Reported measurements

Ca3(PO4)2 (β, 298 K) by measurement -> formation enthalpy -4120.8 kJ/mol
EuTe (Fm-3m, rock-salt, 298 K) by measurement -> formation enthalpy -389.9 kJ/mol